composition	Poisson's ratio (lab-measured)
B4C (ceramic, hot-pressed, 99.5% dense)	0.18
Mn (cubic)	0.24
Be (I-70 grade)	0.043
Pb (polycrystal, sheet)	0.44
CaO (Fm-3m, rock salt, Hill average of single-crystal constants, 273 K)	0.223
Al (polycrystal, 99.996% Al, annealed)	0.33
PbS (polycrystal, cubic, isotropic average from single-crystal data, 293 K)	0.27
Ce (Fm-3m, γ (fcc))	0.25